Values from experiment

ZnO (2e+17 carriers per cm³, n-type, vapor-grown, before annealing) by measurement -> electron mobility 168 cm²/(V s)